Values from experiment

By experiment, one obtains for ZnO a melting point of 2250 K.